{"formula": "YSr2Cu2.78Fe0.01(SO4)0.21O7 (Pmmm, polycrystal, vs metallic Fe at RT; species D', Fe with S near neighbour, for Fe, 298 K)", "source": "lab-measured", "isomer shift [mm/s]": -0.052}
{"formula": "Ca2Fe5Si8O22(OH)2 (ferroactinolite, relative to metallic Fe; Fe2+ at M1 and M3 sites, for Fe, 298 K)", "source": "lab-measured", "isomer shift [mm/s]": 1.15}
{"formula": "EuO (Fm-3m, rock-salt, against Eu3+ in samarium oxide, Eu-151 21.6 keV, for Eu)", "source": "lab-measured", "isomer shift [mm/s]": -11.9}
{"formula": "AlFeF5(H2O)2 (relative to metallic Fe, for Fe, 293 K)", "source": "lab-measured", "isomer shift [mm/s]": 1.35}
{"formula": "Mg0.676Fe0.521Al1.773Ti0.018O4 (Fd-3m, spinel, vs room-temperature alpha-iron; Fe3+, larger-area doublet, for Fe, 80 K)", "source": "lab-measured", "isomer shift [mm/s]": 0.49}
{"formula": "Fe2O3 (R-3c, hematite, relative to Fe foil, for Fe, 4.2 K)", "source": "lab-measured", "isomer shift [mm/s]": 0.487}
{"formula": "ZnFeF5(H2O)7 (Fe3+ in FeF5(OH2) octahedra, relative to metallic iron at RT, for Fe, 76 K)", "source": "lab-measured", "isomer shift [mm/s]": 0.498}
{"formula": "BaFe2S3 (relative to Fe metal, for Fe, 300 K)", "source": "lab-measured", "isomer shift [mm/s]": 0.41}
{"formula": "CoFeF5(H2O)7 (Fe3+ in FeF5(OH2) octahedra, relative to metallic iron at RT, for Fe, 80 K)", "source": "lab-measured", "isomer shift [mm/s]": 0.53}
{"formula": "FeNb0.4W0.6O4 (Fe3+ doublet, relative to Rh matrix, for Fe, 77 K)", "source": "lab-measured", "isomer shift [mm/s]": 0.41}
{"formula": "Fe2O3 (γ, relative to Fe metal, second of two sites, for Fe, 298 K)", "source": "lab-measured", "isomer shift [mm/s]": 0.41}
{"formula": "CaSb2O6 (relative to CaSnO3 source, for Sb)", "source": "lab-measured", "isomer shift [mm/s]": -0.36}